Reported measurements

NiCl2 (R-3m) by measurement -> melting point 1030 °C
SrCdSnSe4 (orthorhombic, congruent) by measurement -> melting point 790 °C
HfC (cubic) by measurement -> melting point 3930 °C
Cd3Sb2 by measurement -> melting point 421 °C
ThO2 (face-centred cubic) by measurement -> melting point 3300 °C
NaH2PO3(H2O)2.5 by measurement -> melting point 42 °C
RbF by measurement -> melting point 798 °C
Ag2ZnGeS4 (incongruent) by measurement -> melting point 704 °C
Sb (silvery form) by measurement -> melting point 631 °C
ZnSe (F-43m, zincblende, approximate) by measurement -> melting point 1500 °C
KCdCl3 by measurement -> melting point 431 °C
NaNbO3 by measurement -> melting point 1420 °C